Values from experiment

formula & method & static permittivity \\
\hline
LiTaO3 (constant stress, in the basal plane) & experiment & 53 \\
TiO2 (P42/mnm, rutile, at 36-40 GHz, grade LTT9100) & experiment & 99 \\